Experimental results

Researchers measured Tl3AsSe3 (along a) and found that its linear thermal expansion coefficient is 28 10⁻⁶/K.
Researchers measured LiMgPO4 (ceramic, sintered tape) and found that its linear thermal expansion coefficient is 10.5 10⁻⁶/K.
Researchers measured LiGaO2 (orthorhombic, along b) and found that its linear thermal expansion coefficient is 9 10⁻⁶/K.
When Fe (polycrystal, α, mean of electrolytic and carbonyl iron samples, 273 to 573 K) is measured, the linear thermal expansion coefficient is 13.1 10⁻⁶/K.
When Se (grey, 293 to 373 K) is measured, the linear thermal expansion coefficient is 37 10⁻⁶/K.
Researchers measured Zr (P63/mmc, α (hcp), in the basal plane, 300 K) and found that its linear thermal expansion coefficient is 4.99 10⁻⁶/K.
Researchers measured Ti (polycrystal, alpha, commercially pure, 293 to 373 K) and found that its linear thermal expansion coefficient is 7.6 10⁻⁶/K.
Researchers measured NiAl2O4 (spinel) and found that its linear thermal expansion coefficient is 8.41 10⁻⁶/K.